Reported measurements

Measurements on Na8Al6Si6O24Cl2 (sodalite, for Na-Cl) yield a bond length of 2.73 Å.